Pb(In0.5Nb0.5)0.24(Mg0.3333Nb0.6667)0.49Ti0.27O3 (perovskite, 3m, single-domain, [111]-poled, 298 K) was studied experimentally, and its piezoelectric coefficient d32 equals -21 pC/N. As measured, NaNO2 (orthorhombic) is found to have a piezoelectric coefficient d32 of -2.8 pC/N.